Reported measurements

Experiments find that Si (electron trap, for Fe2V2 complex (two interstitial Fe + divacancy)) has a defect level below the conduction band of 0.22 eV.
Experiment gives SiC (P63mc, 6H, donor, tentative identification, thermal activation energy, for carbon antisite-nitrogen pair) a defect level below the conduction band of 0.69 eV.
Experiment gives CdS (donor, Cd site, for Al) a defect level below the conduction band of 0.03 eV.
Experiments find that GaP (F-43m, zincblende, recombination centre, Zn on Ga site, O on P site, for Zn-O complex) has a defect level below the conduction band of 0.3 eV.